- Th (fcc, 298 to 1273 K): linear thermal expansion coefficient (measured) 12.5 10⁻⁶/K
- PrGaO3 (GdFeO3 type, along a): linear thermal expansion coefficient (measured) 8.4 10⁻⁶/K
- SrO: linear thermal expansion coefficient (measured) 13.7 10⁻⁶/K
- ThO2 (ceramic, cubic, 293 to 1270 K): linear thermal expansion coefficient (measured) 10 10⁻⁶/K